Values from experiment

compound, source, heat capacity [J/(mol K)]
Pt0.44Rh0.56 (300 K), measured, 22.8
InN (298 K), measured, 41.7